Q: What unit cell has been measured for KNbO3 (cubic, 910 K)?
A: a = 4.027 Å.

Q: What unit cell has been measured for Nb3B2 (P4/mbm, D5a, tetragonal)?
A: a = 6.185 Å, c = 3.28 Å.

Q: What unit cell has been measured for LaPdIn (P-62m, Fe2P type)?
A: a = 7.729 Å, c = 4.135 Å.

Q: What unit cell has been measured for Cs2RhCl6 (Fm-3m, powder, (NH4)2PtCl6 type)?
A: a = 10.2 Å.